Values from experiment

According to lab measurements, BaSn2S3 (monoclinic, calculated from X-ray cell) has a density of 4.88 g/cm³.
In the laboratory, CaB3O5(OH) (P21/c, fabianite) shows a density of 2.783 g/cm³.
In the laboratory, Pb0.9823Tl0.0177 (296 K) shows a density of 11.35 g/cm³.
In the laboratory, Pb6Bi2S9 (beegerite) shows a density of 7.27 g/cm³.
According to lab measurements, Cs2O has a density of 4.65 g/cm³.
According to lab measurements, Ir (ccp) has a density of 22.562 g/cm³.
In the laboratory, Sr4OCl6 (hexagonal, directly measured density) shows a density of 3.44 g/cm³.
According to lab measurements, (Ca0.03Na0.47)(Mg4.52Fe1.14Al1.21Mn0.02Ti0.06)(Si6.25Al1.75)O22(OH)2 (Pnma, gedrite) has a density of 3.18 g/cm³.